MnF2 (P42/mnm, rutile, Curie-Weiss fit 76-295 K) | measured | Curie-Weiss temperature -97 K
TmVO3 (distorted perovskite, annealed sample) | measured | Curie-Weiss temperature -18 K
(Cr0.4V0.6)5S6 (Curie-Weiss fit with temperature-independent term) | measured | Curie-Weiss temperature -685 K
PrOs4As12 (skutterudite, Curie-Weiss fit over 3.5-20 K) | measured | Curie-Weiss temperature 0.44 K
CeB6 (Pm-3m, CaB6 type) | measured | Curie-Weiss temperature -76 K
(Nb0.1Mo0.9)0.99Fe0.01 (Im-3m, bcc) | measured | Curie-Weiss temperature -3 K
FeCl3 (perpendicular component) | measured | Curie-Weiss temperature -20 K
MnSc2S4 (Fd-3m, spinel) | measured | Curie-Weiss temperature -23 K
MnSO4(H2O)4 (Curie-Weiss fit to paramagnetic susceptibility) | measured | Curie-Weiss temperature -0 K
UPd2Ge2 (I4/mmm, ThCr2Si2 type) | measured | Curie-Weiss temperature -81 K
EuFe4Sb12 (Im-3, filled skutterudite) | measured | Curie-Weiss temperature -13 K
YbCo2Ge2 | measured | Curie-Weiss temperature -91 K